Al4Si4O10(OH)8 (P-1, kaolinite 1Tc) was studied experimentally, and its density equals 2600 kg/m³.
As measured, HgO (trigonal, P3(1,2)21) is found to have a density of 11000 kg/m³.
As measured, MgFe2O4 (spinel) is found to have a density of 4500 kg/m³.
Ti (100 K) was studied experimentally, and its density equals 4510 kg/m³.